composition & method & core-level binding energy [eV] \\
\hline
Yb (4d3/2, for Yb) & experiment & 191.7 \\
Eu (3d5/2, for Eu) & experiment & 1127.5 \\
NiO (2p3/2, C 1s set at 284.9 eV, for Ni) & experiment & 854.6 \\
YBa2Cu3O6.05 (tetragonal, 5p1/2, relative to Fermi level, for Ba) & experiment & 15.8 \\
CdPdF4 (3d3/2, for Cd) & experiment & 412.7 \\
Mn2O3 (3p, for Mn) & experiment & 48.3 \\
Ca (L2, for Ca) & experiment & 350 \\
InN (3d3/2, for In) & experiment & 451.7 \\
Ru (2p1/2, for Ru) & experiment & 2967 \\
LiMn2O4 (Fd-3m, powder, cubic spinel, Mn 2p3/2, Mn3+ component from peak fitting, for Mn) & experiment & 641.33 \\
C (graphite, C 1s, C-C peak, graphite in Ti-doped graphite/Cu composite, for C) & experiment & 284.2 \\
Pd (3d3/2, for Pd) & experiment & 340.9 \\
Na2SO4 (2p, for S) & experiment & 168.9 \\
TiO2 (O 1s, plasma-cleaned surface, referenced to Ti 2p3/2 at 458.5 eV, for O) & experiment & 530 \\
FeS2 (Pa-3, powder, pyrite, lower-energy S component, line not stated; surface oxidised in Na2CO3 solution, for S) & experiment & 162.18 \\
AuGa2 (4f7/2, reacted layer at Au/GaAs interface, for Au) & experiment & 85.1 \\
CsPbBr3 (film, orthorhombic, 3d3/2, for Cs) & experiment & 737.66 \\
Dy2O3 (1s, referenced to C 1s at 285.0 eV, for O) & experiment & 529.4 \\
Ca (3s, relative to Fermi level, for Ca) & experiment & 44.2 \\
Tb2O3 (O 1s, average of database entries, for O) & experiment & 529.7 \\
Ru (3d5/2, bulk component, for Ru) & experiment & 280.1 \\
Fe2O3 (α, O 1s main peak, conventional (non-templated) sintered sample, for O) & experiment & 530.1 \\
Cd(OH)2 (3d5/2, for Cd) & experiment & 405.1 \\
V (L2 (2p1/2), for V) & experiment & 520 \\